Measured properties

K2Co(SO4)2(H2O)6 (at 589 nm, monoclinic, least principal value) by measurement -> refractive index 1.4807
Na4B10O17(H2O)7 (at 589 nm, ezcurrite, middle principal value) by measurement -> refractive index 1.507
P (hexagonal, greatest principal value) by measurement -> refractive index 3.2
BeAl2O4 (at 589 nm, chrysoberyl, natural alexandrite, Brazil, least principal value) by measurement -> refractive index 1.747
Na3NO3SO4(H2O) (at 589 nm, darapskite, middle principal value) by measurement -> refractive index 1.479
AlPO4(H2O)2 (at 589 nm, variscite) by measurement -> refractive index 1.58
PdCl2 (at 589 nm, monoclinic (?), least principal value) by measurement -> refractive index 1.75
NaAl(SO4)2(H2O)12 (at 589 nm, soda alum) by measurement -> refractive index 1.4388
PbCrO4 (at 671 nm, crocoite, least principal value) by measurement -> refractive index 2.29
GaSe0.95Te0.05 (at 630 nm, Sn-doped, in the basal plane) by measurement -> refractive index 2.8
Al2O3 (ceramic) by measurement -> refractive index 1.756
Pu(SO4)2(H2O)4 (at 589 nm, greatest principal value) by measurement -> refractive index 1.688
CdGeAs2 (at 5300 nm, along c) by measurement -> refractive index 3.6209
Ca2FeAlSiO7 (P-421m, at 589 nm, iron gehlenite, in the basal plane) by measurement -> refractive index 1.726
NaF by measurement -> refractive index 1.32
SiO2 (amorphous, film, visible range) by measurement -> refractive index 1.48
CaMgSi2O6 (at 589 nm, diopside, least principal value) by measurement -> refractive index 1.672
NaMnFe2(PO4)3 (C2/c, at 589 nm, alluaudite, natural sample, Fe/Mn = 2.29, least principal value) by measurement -> refractive index 1.782
NaCa2Mg4Al3Si6O22(OH)2 (C2/m, at 589 nm, pargasite, least principal value) by measurement -> refractive index 1.624
MnCs2(SO4)2(H2O)6 (at 589 nm, greatest principal value, 298 K) by measurement -> refractive index 1.5025
PbF2 (at 1000 nm) by measurement -> refractive index 1.742
Al2O3 (sapphire, average value) by measurement -> refractive index 1.7
Hg2OCl (at 671 nm, terlinguaite, lithium line, least principal value) by measurement -> refractive index 2.35
(CaO)3(Al2O3)(CaCl2)(H2O)10 (at 589 nm, β, in the basal plane) by measurement -> refractive index 1.55